compound	refractive index (experimental)
NaAlSi3O8 (albite, natural, Ab99.5 An0.5, greatest principal value)	1.5386
CdF2 (Fm-3m, at 589 nm, C1 (fluorite))	1.56
Ni (at 476.8 nm)	1.65
Ca4Pb6Si6O21Cl2 (at 589 nm, nasonite, in the basal plane)	1.9453
K3Fe(CN)6 (P21/c, at 589 nm, monoclinic, greatest principal value)	1.576
Mg3Nd2(NO3)12(H2O)24 (at 589 nm, in the basal plane)	1.5266
CaSO4 (at 589 nm, anhydrite, single value)	1.58
HIO3 (at 633 nm, α, along c)	1.96
Nd0.1Gd0.9Al3(BO3)4 (at 736.3 nm, along c)	1.7087
Gd2SiO5 (Ce-activated, 298 K)	1.85
K2Al12O19 (at 589 nm, in the basal plane)	1.696
Na6Si13O29(H2O)11 (at 589 nm, β, greatest principal value)	1.487